Te3Cl2 by measurement -> melting point 511.15 K
Sn (lowest-melting solid form) by measurement -> melting point 504.9 K
PbF2 (C, I) by measurement -> melting point 1095 K
CaNa4(P3O9)2 by measurement -> melting point 1006 K
NiZr (Cmcm, B33 (CrB type)) by measurement -> melting point 1533 K
Mg by measurement -> melting point 924 K
MoO3 by measurement -> melting point 1069 K
H2O (ice, ambient pressure) by measurement -> melting point 273 K
H2 (solid) by measurement -> melting point 13.95 K
In2S3 by measurement -> melting point 1363 K
Pt3Sb (incongruent) by measurement -> melting point 948 K
H2 (solid, 99.8% para-H2, under own vapour pressure) by measurement -> melting point 13.81 K
Nd0.025Ba1.95Na0.975Nb5O15 by measurement -> melting point 1773 K
KOH by measurement -> melting point 673 K
HfC by measurement -> melting point 4110 K
AlAs (zincblende) by measurement -> melting point 2013 K